| formula | unit cell, lab-measured |
|---|---|
| Zr (Im-3m, β (bcc), 1140 K) | a = 3.62 Å |
| La1.9Sr0.1CuO4 (I4/mmm, ceramic, K2NiF4 type, oxygen deficient, annealed in inert gas, nominal composition) | a = 3.783 Å, c = 13.278 Å |
| LiVO3 (monoclinic, C2/c cell setting) | a = 10.158 Å, b = 8.418 Å, c = 5.885 Å |
| HoPO4 (I41/amd, zircon) | a = 6.891 Å, c = 6.031 Å |
| ThO (cubic) | a = 5.302 Å |
| GaP (cubic, 77 K) | a = 5.447 Å |
| Gd2Fe17 (R-3m, Th2Zn17 type) | a = 8.51 Å, c = 12.43 Å |
| Ni5P2 (powder, LT, Ni5P2 type, 298 K) | a = 6.608 Å |
| Dy2O2Bi (I4/mmm, film, ThCr2Si2 type, epitaxial on CaF2 (001), probable incidental F substitution) | a = 3.876 Å, c = 13.115 Å |
| Na2SO4(H2O)10 (mirabilite) | a = 11.48 Å, b = 10.35 Å, c = 12.82 Å |
| Ni3Sn4 (Ni3Sn4 type) | c = 5.215 Å |
| PbBi2S4 (galenobismutite, orthorhombic) | a = 11.79 Å |
| UAl2 (Fd-3m, Cu2Mg type) | a = 7.811 Å |
| PbNb2O6 (tetragonal tungsten bronze type, paraelectric phase, stable above 570 C) | a = 12.56 Å, c = 3.925 Å |
| GaPO4 (trigonal (quartz form), 293 K) | a = 4.901 Å |
| K2H(IO3)2Cl | a = 15.032 Å, b = 6.574 Å, c = 8.571 Å |